Measured properties

Task: give the experimental result for CaCO3 (R-3c, calcite, 298 K).
Answer: formation enthalpy -1206 kJ/mol

Q: What formation enthalpy has been measured for RuS2 (298 K)?
A: -196.6 kJ/mol.

Q: What formation enthalpy has been measured for HfN (Fm-3m, NaCl type)?
A: -369.4 kJ/mol.

Q: What formation enthalpy has been measured for ReO2 (monoclinic, 298 K)?
A: -432.6 kJ/mol.

Q: What formation enthalpy has been measured for GdCl3 (hexagonal, 298 K)?
A: -1007.6 kJ/mol.

Q: What formation enthalpy has been measured for Al2O3 (R-3c, corundum, 298 K)?
A: -1675.7 kJ/mol.

Task: give the experimental result for Al2Se3 (defect wurtzite, 298 K).
Answer: formation enthalpy -565 kJ/mol

Q: What formation enthalpy has been measured for NaAlSi3O8 (low albite, from the elements, adjusted for consistency with phase equilibria, 298 K)?
A: -3935.1 kJ/mol.

Task: give the experimental result for OsSe2 (298 K).
Answer: formation enthalpy -128.6 kJ/mol

Task: give the experimental result for Ti3O5 (298 K).
Answer: formation enthalpy -2445 kJ/mol

Task: give the experimental result for AgCN (trigonal, 298 K).
Answer: formation enthalpy 146 kJ/mol

Q: What formation enthalpy has been measured for InP (sphalerite)?
A: -92.1 kJ/mol.

Task: give the experimental result for Cu(NO3)2(H2O)3.
Answer: formation enthalpy -1217 kJ/mol

Task: give the experimental result for KClO4 (rhomb, 298 K).
Answer: formation enthalpy -427.2 kJ/mol

Q: What formation enthalpy has been measured for Ag2Se?
A: -37.67 kJ/mol.

Q: What formation enthalpy has been measured for Sn (grey, 298 K)?
A: -2.09 kJ/mol.

Q: What formation enthalpy has been measured for GeI2 (298 K)?
A: -88.002 kJ/mol.

Task: give the experimental result for UO3 (298 K).
Answer: formation enthalpy -1221 kJ/mol

Task: give the experimental result for Ca2Al2SiO7 (gehlenite, 298 K).
Answer: formation enthalpy -3989.4 kJ/mol

Q: What formation enthalpy has been measured for P4O10 (hexagonal, 298 K)?
A: -3010 kJ/mol.

Q: What formation enthalpy has been measured for PbF2 (orthorhombic, 298 K)?
A: -677 kJ/mol.

Q: What formation enthalpy has been measured for NbO2 (298 K)?
A: -812 kJ/mol.

Q: What formation enthalpy has been measured for CaAl4O7 (298 K)?
A: -3999.1 kJ/mol.

Q: What formation enthalpy has been measured for PbS (298.15 K)?
A: -98.32 kJ/mol.